Researchers measured CsCl (Pm-3m, CsCl structure, low-temperature limit, elastic, 0 K) and found that its Debye temperature is 168 K.
Researchers measured Li (P63/mmc, hcp, low-temperature limit, calorimetric) and found that its Debye temperature is 355 K.
Researchers measured Nb0.925Ru0.075 and found that its Debye temperature is 290 K.
Researchers measured Cu (mean value fitted over the temperature range, calorimetric, 14 to 773 K) and found that its Debye temperature is 315 K.
When Zn (Debye fit to heat capacity where Cv is about half the Dulong-Petit value, calorimetric) is measured, the Debye temperature is 234 K.
When Hg (solid, from heat capacity at T near half the Debye temperature, calorimetric) is measured, the Debye temperature is 90 K.
Researchers measured GaP (elastic) and found that its Debye temperature is 444 K.
When KCl (Fm-3m, NaCl structure, from room-temperature elastic constants, elastic, 298 K) is measured, the Debye temperature is 236 K.
When La (fitted to heat capacity near half the Dulong-Petit value, calorimetric) is measured, the Debye temperature is 132 K.
Researchers measured As2O3 (from specific heat at T near half the Debye temperature, calorimetric) and found that its Debye temperature is 140 K.
When Co (fit where Cv is about half the Dulong-Petit value, calorimetric) is measured, the Debye temperature is 385 K.
Researchers measured KI (from low-temperature T^3 dependence, calorimetric) and found that its Debye temperature is 131 K.
Researchers measured ZnF2 (P42/mnm, rutile, from Moessbauer effect) and found that its Debye temperature is 294 K.
Researchers measured Zr (hexagonal, mean characteristic temperature) and found that its Debye temperature is 288 K.
Researchers measured GaSb (F-43m, sphalerite, calorimetric, 120 K) and found that its Debye temperature is 291 K.
When Tl (P63/mmc, hcp) is measured, the Debye temperature is 78 K.